Experimental results

Experiment gives Cd3As2 (tetragonal, approximate value) a gap (negative if inverted) of -0.1 eV.
Experiments find that HgTe (0 K) has a gap (negative if inverted) of -0.3025 eV.
Experiment gives HgSe (F-43m, zincblende) a gap (negative if inverted) of -0.06 eV.
Experiments find that HgSe (77 K) has a gap (negative if inverted) of -0.205 eV.
Experiment gives HgSe (approximate, inverted gap) a gap (negative if inverted) of -0.3 eV.
Experiments find that HgTe (F-43m, zincblende, at Gamma, 298 K) has a gap (negative if inverted) of -0.15 eV.
Experiments find that Sn (α) has a gap (negative if inverted) of -0.413 eV.
Experiment gives HgTe (F-43m, zincblende, 300 K) a gap (negative if inverted) of -0.15 eV.